Measurements on CuFeSe2 (eskebornite) yield a unit cell of a = 5.518 Å, c = 11.048 Å.